composition & method & resistivity [μΩ cm] \\
\hline
Ag0.798Pd0.202 (300 K) & experiment & 10.17 \\
TaGe0.5Si1.5 (77 K) & experiment & 44 \\